Reported measurements

Experiment gives MgF2 (uncoated optical substrate) a hardness of 7.2 GPa.
Experiments find that CrNbSiTiZrC5 (film, nominal equimolar metals) has a hardness of 33 GPa.
Experiment gives HfB2 (ceramic, hot hardness series, 873 K) a hardness of 10 GPa.
Experiments find that BeO (298 K) has a hardness of 13 GPa.
Experiments find that ZrN (film, single-layer coating) has a hardness of 16 GPa.
Experiment gives TaN (indentation) a hardness of 22.4 GPa.
Experiment gives TaC (face-centred cubic, 298 K) a hardness of 17.6 GPa.
Experiments find that ZrB2 (ceramic, hot hardness series, 1173 K) has a hardness of 7 GPa.
Experiments find that B (298 K) has a hardness of 25 GPa.
Experiment gives Ti0.4Zr0.6N (film, arc ion plated) a hardness of 31 GPa.
Experiments find that TiB2 (film, hexagonal, thick PVD coating) has a hardness of 50 GPa.
Experiments find that WC (298 K) has a hardness of 21 GPa.
Experiments find that TiB2 (ceramic, hot hardness series, 573 K) has a hardness of 12.8 GPa.
Experiments find that Ta2O5 (film, dual ion beam sputtered, after annealing) has a hardness of 8.3 GPa.
Experiment gives NbC (Fm-3m, NaCl type, indentation) a hardness of 21.7 GPa.
Experiment gives AlN ((0001) face) a hardness of 17.7 GPa.